{"formula": "NaAlSi2O6(H2O) (analcite, 298 K)", "source": "experimental", "formation enthalpy [kJ/mol]": -3300.8}
{"formula": "Tl2SeO4 (298.15 K)", "source": "experimental", "formation enthalpy [kJ/mol]": -635.8}
{"formula": "ZrSi", "source": "experimental", "formation enthalpy [kJ/mol]": -159}
{"formula": "BaCO3 (Pnma, witherite)", "source": "experimental", "formation enthalpy [kJ/mol]": -1213}
{"formula": "Ca(OH)2 (P-3m1, portlandite, 298.15 K)", "source": "experimental", "formation enthalpy [kJ/mol]": -985.8}
{"formula": "Cr7C3 (298 K)", "source": "experimental", "formation enthalpy [kJ/mol]": -176}
{"formula": "HgBr2(NH3)2", "source": "experimental", "formation enthalpy [kJ/mol]": -398}
{"formula": "BiBr3", "source": "experimental", "formation enthalpy [kJ/mol]": -264}